Measured properties

## (Tl0.5Pb0.5)Sr2(Ca0.8Y0.2)Cu2O7 (1212)
Lab-measured results
superconducting temperature: 105 K

## ZrV2
Lab-measured results
superconducting temperature: 8.5 K

## UBe13 (approximate)
Lab-measured results
superconducting temperature: 0.7 K

## SmFeAsO0.85F0.15
Lab-measured results
superconducting temperature: 45 K

## AlSr2Ca3Cu4O11 (Al-1234)
Lab-measured results
superconducting temperature: 110 K

## La1.85Ca0.15CuO4 (onset)
Lab-measured results
superconducting temperature: 22 K

## CePt3Si (P4mm, CePt3B type, largest reported value)
Lab-measured results
superconducting temperature: 0.75 K

## YBa2Cu3O7 (nominal formula, oxygen content variable)
Lab-measured results
superconducting temperature: 93 K